Reported measurements

When MgSiO3 (Pbca, at 589 nm, orthopyroxene, least principal value) is measured, the refractive index is 1.65.
Researchers measured Bi(BO2)3 (at 589 nm, greatest principal value) and found that its refractive index is 1.9518.
Researchers measured BeF2 (amorphous, visible light, printed wavelength doubtful) and found that its refractive index is 1.275.
Researchers measured MgAlBO4 (at 589 nm, sinhalite, golden-brown natural gem, lowest values found, greatest principal value) and found that its refractive index is 1.705.
Researchers measured Ca5(PO4)3F (P63/m, at 589 nm, fluorapatite, Czochralski-grown, about 5% CaF2 deficient, along c) and found that its refractive index is 1.631.
Researchers measured NH4B5O6(OH)4 (P21/c, at 589 nm, larderellite, greatest principal value) and found that its refractive index is 1.561.
Researchers measured Ag (film, at 2000 nm, thick annealed film) and found that its refractive index is 0.48.
When NaAlSi2O6(H2O) (at 589 nm, analcite, natural, near-ideal composition) is measured, the refractive index is 1.485.